BaOs4P12
Gap: 0 eV

La2IOs2
Gap: 0 eV